In the laboratory, Na2CO3 (β, 298 K) shows a formation enthalpy of -270.3 kcal/mol. According to lab measurements, Fe3Se4 (298 K) has a formation enthalpy of -50.7 kcal/mol. In the laboratory, ZnO (298 K) shows a formation enthalpy of -85 kcal/mol. According to lab measurements, PbCO3 (cerussite) has a formation enthalpy of -167.5 kcal/mol. In the laboratory, Na2H2P2O7 (298 K) shows a formation enthalpy of -663.4 kcal/mol. In the laboratory, VCl3 (298 K) shows a formation enthalpy of -137 kcal/mol. According to lab measurements, Ca3Al2Si3O12 (grossular) has a formation enthalpy of -1583.8 kcal/mol. In the laboratory, ZrH2 (298.15 K) shows a formation enthalpy of -40.4 kcal/mol. According to lab measurements, NiTi (298 K) has a formation enthalpy of -16.05 kcal/mol. In the laboratory, NH4F (wurtzite type) shows a formation enthalpy of -111.9 kcal/mol. In the laboratory, PtS2 (298 K) shows a formation enthalpy of -26 kcal/mol. In the laboratory, ReSi2 (I4/mmm, tetragonal) shows a formation enthalpy of -16.6 kcal/mol. In the laboratory, CuS (298 K) shows a formation enthalpy of -12.1 kcal/mol. According to lab measurements, Na2UO4 (α, 298 K) has a formation enthalpy of -452.5 kcal/mol. In the laboratory, Zr6Si5 (298 K) shows a formation enthalpy of -203.3 kcal/mol. In the laboratory, Ba(CN)2 (298 K) shows a formation enthalpy of -47.9 kcal/mol. In the laboratory, Na2S (291 K) shows a formation enthalpy of -89.8 kcal/mol. In the laboratory, Al6Si2O13 (mullite, 298 K) shows a formation enthalpy of -1636.7 kcal/mol. In the laboratory, Mn2Al3 (298 K) shows a formation enthalpy of -15.3 kcal/mol. In the laboratory, CuCl shows a formation enthalpy of -35.4 kcal/mol. According to lab measurements, RhHg2 has a formation enthalpy of -13.6 kcal/mol. According to lab measurements, H2MoO4 (white, 298 K) has a formation enthalpy of -250 kcal/mol. According to lab measurements, CsCl (Pm-3m, CsCl structure, 298 K) has a formation enthalpy of -106.9 kcal/mol. According to lab measurements, DyCl3 (γ, 298 K) has a formation enthalpy of -236 kcal/mol. In the laboratory, NiSeO3 (298 K) shows a formation enthalpy of -135.6 kcal/mol. In the laboratory, Ni3P (298 K) shows a formation enthalpy of -52.4 kcal/mol. According to lab measurements, UCd11 (298 K) has a formation enthalpy of -10.9 kcal/mol. In the laboratory, GeP (298 K) shows a formation enthalpy of -6 kcal/mol. According to lab measurements, NiF2 (298 K) has a formation enthalpy of -158 kcal/mol. According to lab measurements, NaH3P2O7 (298 K) has a formation enthalpy of -602.7 kcal/mol. In the laboratory, K4W(CN)8(H2O)2 shows a formation enthalpy of -272.8 kcal/mol. In the laboratory, Ca3Al2O6 (amorphous) shows a formation enthalpy of -849 kcal/mol.